| composition | heat capacity [J/(mol K)], measured |
|---|---|
| Mn2SiO4 (Pnma, tephroite, 298 K) | 129.87 |
| Al (Fm-3m, fcc, 293 K) | 25.1 |
| Na2S2O3(H2O)5 (294 K) | 359 |
| SrO (from polynomial fit against temperature, 298 K) | 44.736 |
| RbF (298.15 K) | 50.6 |
| Sn (α (grey), 298 K) | 25.8 |
| InBr3 (C2/m, 298 K) | 98.2 |
| Bi (293 K) | 25.3 |
| FeS2 (Pa-3, powder, pyrite, 293.71 K) | 61.74 |
| BeO (P63mc, wurtzite) | 24.92 |
| Co3O4 (spinel, 296.34 K) | 122 |
| SiC (P63mc, 6H, 300 K) | 26.8 |
| C (Fd-3m, diamond, 284 K) | 5.68 |
| SiO2 (quartz, 298 K) | 43.2 |
| Co (mean over the temperature range, 282 to 370 K) | 26.31 |
| Rh (293 K) | 25.3 |